| formula | heat capacity [J/(mol K)], lab-measured |
|---|---|
| Fe (298 K) | 25.64 |
| ZnO (298 K) | 41.1 |
| ThO2 (298 K) | 67.2 |
| Al2O3 (ceramic, 99.5% purity, 300 K) | 81 |
| Sn | 27.34 |
| CaAl4O7 (296.35 K) | 198.4 |
| U (298 K) | 27.3 |
| Sr (288 K) | 26.9 |
| B4C (rhombohedral) | 52 |
| MnO (298.15 K) | 44.77 |
| CdSe (P63mc, wurtzite, 298 K) | 48.8 |
| Ni3S2 (heazlewoodite, 298 K) | 118.24 |
| Cu | 25.01 |
| BaF2 (293.1 K) | 70.8 |
| TaN (298.15 K) | 41.9 |
| Zr (α, hcp, 293 K) | 25.36 |